[experimental] ZnS (vacuum-cleaved, with Al): Schottky barrier for electrons = 0.8 eV
[experimental] Si ((111) face, clean cleaved surface, with Ni): Schottky barrier for electrons = 0.59 eV
[experimental] InP ((110) face, n-type, chemically etched surface, with Pt, 300 K): Schottky barrier for electrons = 0.54 eV
[experimental] GaN (film, with Ti): Schottky barrier for electrons = 0.59 eV